Values from experiment

Q: What work function has been measured for Ba (polycrystal)?
A: 2.49 eV.